Values from experiment

CaVF5 (CaCrF5 type) by measurement -> unit cell a = 8.99 Å, b = 6.47 Å, c = 7.67 Å